Gd
Band gap: 0 eV

Gd₂Cl₃
Band gap: 0.85 eV

Cu₃GdS₃
Band gap: 1.62 eV

GeTa₃
Band gap: 0 eV